ZnO (polycrystal, hexagonal, 293 K) by measurement -> shear modulus 45 GPa
Fe (Im-3m, α, minimum over crystal directions) by measurement -> shear modulus 60 GPa